{"formula": "BaCl2 (298 K)", "source": "experimental", "formation enthalpy [kJ/mol]": -855}
{"formula": "TcO2", "source": "experimental", "formation enthalpy [kJ/mol]": -431}
{"formula": "ZrSiO4 (I41/amd, zircon, 298 K)", "source": "experimental", "formation enthalpy [kJ/mol]": -2033.4}
{"formula": "Fe3Al2Si3O12 (almandine, 298 K)", "source": "experimental", "formation enthalpy [kJ/mol]": -5261.3}
{"formula": "Na2O", "source": "experimental", "formation enthalpy [kJ/mol]": -420.6}
{"formula": "La5Pb4", "source": "experimental", "formation enthalpy [kJ/mol]": -621.4}
{"formula": "CrBr3 (298.15 K)", "source": "experimental", "formation enthalpy [kJ/mol]": -432.6}
{"formula": "SiO2 (alpha cristobalite, 298 K)", "source": "experimental", "formation enthalpy [kJ/mol]": -907.8}
{"formula": "AgBr (298 K)", "source": "experimental", "formation enthalpy [kJ/mol]": -100.37}
{"formula": "InI3 (298 K)", "source": "experimental", "formation enthalpy [kJ/mol]": -234.7}
{"formula": "NbO2 (rutile type)", "source": "experimental", "formation enthalpy [kJ/mol]": -797}
{"formula": "PdCl2 (hexagonal, 298 K)", "source": "experimental", "formation enthalpy [kJ/mol]": -173.2}
{"formula": "Mg2SiO4 (Pnma, forsterite, 298 K)", "source": "experimental", "formation enthalpy [kJ/mol]": -2174}
{"formula": "Hg3Li", "source": "experimental", "formation enthalpy [kJ/mol]": -113}
{"formula": "CdSiP2", "source": "experimental", "formation enthalpy [kJ/mol]": -108.8}
{"formula": "Na2CO3 (monoclinic, 298 K)", "source": "experimental", "formation enthalpy [kJ/mol]": -1129.2}
{"formula": "MgS (cubic, 298 K)", "source": "experimental", "formation enthalpy [kJ/mol]": -347.3}
{"formula": "CuP2 (P21/c, 298.15 K)", "source": "experimental", "formation enthalpy [kJ/mol]": -121}
{"formula": "MnAl2O4 (298 K)", "source": "experimental", "formation enthalpy [kJ/mol]": -2100}
{"formula": "GaAs", "source": "experimental", "formation enthalpy [kJ/mol]": -71}
{"formula": "KUO3 (powder, 298.15 K)", "source": "experimental", "formation enthalpy [kJ/mol]": -1522.9}
{"formula": "ZnS (298 K)", "source": "experimental", "formation enthalpy [kJ/mol]": -191.8}
{"formula": "TiO (298 K)", "source": "experimental", "formation enthalpy [kJ/mol]": -565}
{"formula": "MoCl5 (298 K)", "source": "experimental", "formation enthalpy [kJ/mol]": -527.2}